Laboratory data

According to lab measurements, Zn5In2S8 (hexagonal) has a unit cell of c = 24.78 Å. In the laboratory, CePO4 (monazite, natural mineral) shows a unit cell of a = 6.79 Å, b = 7.04 Å, c = 6.47 Å. According to lab measurements, Nd (Im-3m, β, bcc, high-temperature phase, above 1128 K) has a unit cell of a = 4.13 Å. In the laboratory, Th2(BO4)(PO4) (monoclinic) shows a unit cell of a = 8.466 Å, b = 7.955 Å, c = 8.23 Å. In the laboratory, Ca3.7Na0.2K0.1Al5.7Si6.2O24.2Cl0.03(CO3)0.95(SO4)0.03 (P42/n, meionite (scapolite)) shows a unit cell of a = 12.194 Å, c = 7.557 Å. In the laboratory, Tl (P63/mmc, α, A3) shows a unit cell of a = 3.457 Å, c = 5.525 Å. In the laboratory, KReF6 (tetragonal cell) shows a unit cell of a = 10.26 Å, c = 10.01 Å. According to lab measurements, Na2Cu(CO3)2(H2O)3 (chalconatronite) has a unit cell of a = 13.72 Å, b = 6.12 Å, c = 9.7 Å. According to lab measurements, K2TiF6 (cubic, high-temperature phase, forms at 300-350 C) has a unit cell of a = 8.32 Å. According to lab measurements, YB6 has a unit cell of a = 4.104 Å. According to lab measurements, La1.85Ba0.15CuO4 (I4/mmm, K2NiF4 type) has a unit cell of a = 3.801 Å, c = 13.361 Å. In the laboratory, BaZnSnS4 (orthorhombic) shows a unit cell of a = 21.398 Å, b = 21.865 Å, c = 12.707 Å.